Experimental results

composition & method & linear thermal expansion coefficient [10⁻⁶/K] \\
\hline
HfC (ceramic, mean up to the given temperature) & experiment & 6.25 \\
Ni (Fm-3m, A1, 273 to 373 K) & experiment & 12.5 \\
VSi2 (hexagonal) & experiment & 11.2 \\
La0.99MnO3 (298 to 1373 K) & experiment & 11.2 \\
Cu6Sn5 (P63/mmc, NiAs type) & experiment & 16.3 \\
Lu2SiO5 (monoclinic C, along b) & experiment & 8 \\
LuAlO3 (perovskite, approximate literature average, along a) & experiment & 12 \\
Er (along c, 500 K) & experiment & 17.7 \\
Ta5Si3 (Nowotny phase, along a, 293 to 1273 K) & experiment & 6.3 \\
Dy (P63/mmc, hcp, 298 to 1273 K) & experiment & 12.3 \\
SiO2 (amorphous, mean coefficient, labelled room temperature) & experiment & 0.5 \\
GaP (zincblende, 300 K) & experiment & 5.3 \\
AlN (P63mc, ceramic, wurtzite, hot pressed, 2% porosity) & experiment & 5.64 \\
MoBe12 (mean, 80-600 F, 300 to 589 K) & experiment & 12.1 \\
ZrC & experiment & 7.6 \\
NaAl11O17 (β-Al2O3, hexagonal, 298 to 1473 K) & experiment & 6.3 \\
SiO2 (quartz, in the basal plane, 100 K) & experiment & 9.1 \\
Al2O3 (film, plasma-sprayed coating, 373 to 973 K) & experiment & 7.8 \\
Co (673 K) & experiment & 15.7 \\
Ga (293 K) & experiment & 19 \\
Al2O3 (ceramic, 99.5% Al2O3, 298 to 973 K) & experiment & 8 \\
YB12 & experiment & 6.6 \\
Bi (in the basal plane, 293 to 513 K) & experiment & 12 \\
Re (polycrystal, 1200 K) & experiment & 7.1 \\